Reported measurements

Q: What unit cell has been measured for FeO (Fm-3m, wustite, B1, Fe-rich end of homogeneity range, retained at room temperature, 298 K)?
A: a = 4.309 Å.